Experiments find that Al2O3 (R-3c, at 589 nm, corundum, mean of principal indices) has a refractive index of 1.8. Experiment gives Si (at 1070 nm, cubic) a refractive index of 3.5. Experiment gives SiO2 (at 589 nm, cristobalite, single listed index) a refractive index of 1.5. Experiments find that SiC (at 632 nm, 298 K) has a refractive index of 2.6. Experiment gives SiO2 (at 340 nm, quartz, along c) a refractive index of 1.6. Experiment gives Rb2Mg(SO4)2(H2O)6 (at 656 nm, greatest principal value) a refractive index of 1.5. Experiments find that Na0.25Ca0.75Al1.75Si2.25O8 (at 589 nm, bytownite (plagioclase), natural mineral, minor K and Fe, middle principal value) has a refractive index of 1.6. Experiment gives CaAl2Si7O18(H2O)6 (at 589 nm, heulandite) a refractive index of 1.5. Experiment gives Ca3Cr2Si3O12 (at 589 nm, uvarovite (garnet), isotropic mineral) a refractive index of 1.9. Experiments find that PbCrO4 (at 589 nm, crocoite, least principal value) has a refractive index of 2.3. Experiments find that PbMoO4 (at 450 nm, along c) has a refractive index of 2.4. Experiments find that BaCa2(CO3)2F2 (at 589 nm, middle principal value) has a refractive index of 1.6. Experiments find that Nd(BO2)3 (at 589 nm, least principal value) has a refractive index of 1.7. Experiment gives FeSiO3 (at 589 nm, least principal value) a refractive index of 1.8. Experiment gives LaB3O6 (at 589 nm, monoclinic, least principal value) a refractive index of 1.7. Experiments find that MgCl2 (298 K) has a refractive index of 1.6.